Experimental results

- NiSe2 (Pa-3, powder, pyrite, for Ni-Se): bond length (experimental) 2.5 Å
- Cs2ZrCl6 (cubic, for Zr-Cl): bond length (experimental) 2.5 Å